V₃Sb is a metal (Eg = 0 eV). Another example is Sm₄GaSbS₉, with an energy gap of about 2.23 eV. Consider cobalt diantimonide, which has an energy gap of approximately 0.17 eV. Another example is Gd₄GaSbS₉, with an energy gap of 2.41 eV.